Reported measurements

formula & method & unit cell \\
\hline
Na2ZrF6 (β, tetragonal) & experiment & a = 13.85 Å \\
AgBiS2 (P-3m1, matildite) & experiment & a = 8.12 Å, c = 19.06 Å \\
MgB6O10(H2O)5 (aksaite) & experiment & a = 12.54 Å, b = 24.35 Å, c = 7.48 Å \\
B12C2Al (rhombohedral, hexagonal axes) & experiment & a = 5.63 Å, c = 12.29 Å \\
CuMg2 (orthorhombic) & experiment & a = 5.27 Å, b = 9.05 Å, c = 18.21 Å \\
BaBi4Ti4O15 (Aurivillius, pseudo-tetragonal cell, pseudo-tetragonal cell) & experiment & a = 3.86 Å, c = 41.8 Å \\
Gd6HfO11 (hexagonal) & experiment & a = 9.96 Å, c = 18.79 Å \\
Ti2FeRu4RhB2 (P4/mbm, 298 K) & experiment & a = 9.15 Å, c = 2.97 Å \\
Ag3AuSe2 (I4132, fischesserite) & experiment & a = 9.97 Å \\
Hg2F2 (I4/mmm, calomel type (D3_1)) & experiment & a = 3.66 Å, c = 10.9 Å \\
ScNiB4 (298 K) & experiment & c = 3.27 Å \\
LaFe4Sb12 (Im-3, filled skutterudite) & experiment & a = 9.14 Å \\
Pb2GeS4 (α, monoclinic) & experiment & a = 8.01 Å \\
Ag3AsS3 (R3c, proustite) & experiment & a = 10.79 Å, c = 8.69 Å \\
La0.7Sr0.2Na0.1MnO3 (R-3c, ceramic, rhombohedral perovskite, 298 K) & experiment & a = 5.49 Å, c = 13.34 Å \\
Ni0.1Zn0.9Al2O4 (Fd-3m, spinel, quenched from 1473 K) & experiment & a = 8.08 Å \\
Sn (Fd-3m, α, diamond, below 13 C) & experiment & a = 6.49 Å \\
CsNiF3 (P63/mmc, 6H) & experiment & a = 6.05 Å, c = 14.55 Å \\
Ca2La8(SiO4)6O2 (P63/m, apatite, 1% Nd substituted for La) & experiment & a = 9.65 Å, c = 7.15 Å \\
Sn (α (grey), cubic) & experiment & a = 6.49 Å \\
Cu2Ba14In4N7 (monoclinic) & experiment & a = 9.32 Å, b = 8.01 Å, c = 21.65 Å \\
VOPO4(H2O)2 (powder, tetragonal) & experiment & a = 6.21 Å, c = 7.41 Å \\
Ba2Sm8Si6O26 (apatite) & experiment & a = 9.62 Å, c = 7.06 Å \\
Y5Ni29C3 (hexagonal, composition only probable) & experiment & a = 8.51 Å, c = 16.62 Å \\
PdSe (P42/m, B34, PdS type) & experiment & c = 6.91 Å \\
Zn2GaSe3Br (cubic) & experiment & a = 5.6 Å \\
RhSbSe (pyrite type, ordered, 298 K) & experiment & a = 6.18 Å \\
Ca3(OH)4(OCl)2 (hexagonal) & experiment & a = 6.32 Å, c = 6.56 Å \\
Te(OH)6(Tl3P3O9)2 (P63/m) & experiment & a = 11.17 Å, c = 11.73 Å \\
Cu2CoSiS4 (tetragonal) & experiment & a = 5.27 Å \\
Y(OH)3 (P63/m, Y(OH)3 type) & experiment & a = 6.24 Å, c = 3.53 Å \\
Ho6Ni20P13 (P63/m, Zr6Ni20P13 type) & experiment & a = 12.68 Å, c = 3.73 Å \\